Experimental results

composition	heat of adsorption (lab-measured) [kcal/mol]
W ((111) face, desorption activation energy, weakly bound, for Xe)	9.3
Rh ((111) face, bond energy relative to gaseous O atom, for O)	87.5